Experimental results

[measured] Ge (for Ni, 1073 K): diffusion coefficient = 5e-05 cm²/s
[measured] Zr (α, for Ti, 1116 K): diffusion coefficient = 9.4e-13 cm²/s
[measured] Ag0.87Pd0.13 (partial (intrinsic) coefficient in chemical gradient, for Ag, 1198 K): diffusion coefficient = 2.59e-10 cm²/s
[measured] Ag (8.3 at% Zn, for Zn, 1023 K): diffusion coefficient = 4.6e-09 cm²/s
[measured] Cu0.949In0.051 (polycrystal, for In, 1089 K): diffusion coefficient = 3.4e-09 cm²/s
[measured] SiO2 (amorphous, film, for P, 1173 K): diffusion coefficient = 1e-18 cm²/s
[measured] Fe (γ, dilute solid solution, for Mo, 1373 K): diffusion coefficient = 4e-11 cm²/s
[measured] Co1.16Fe1.84O4 (self-diffusion, depends on oxygen pressure, for Fe, 1453 K): diffusion coefficient = 2.7e-11 cm²/s